{"formula": "NdOs4Sb12 (Im-3, filled skutterudite)", "source": "experimental", "Curie temperature [K]": 0.8}
{"formula": "Y(Co0.85Al0.15)2", "source": "experimental", "Curie temperature [K]": 26}
{"formula": "Dy (P63/mmc, hcp)", "source": "experimental", "Curie temperature [K]": 85}
{"formula": "Sr2FeMoO6 (double perovskite, approximate)", "source": "experimental", "Curie temperature [K]": 420}
{"formula": "Y2Fe17C2.5 (P63/mmc, Th2Ni17 type, C content approximate)", "source": "experimental", "Curie temperature [K]": 668}
{"formula": "La0.67Sr0.33MnO3", "source": "experimental", "Curie temperature [K]": 355}
{"formula": "Er0.9Tb0.1 (transition to conical structure, on warming; thermal hysteresis)", "source": "experimental", "Curie temperature [K]": 40}
{"formula": "Fe3GeTe2 (film, two-dimensional layer, approximate)", "source": "experimental", "Curie temperature [K]": 120}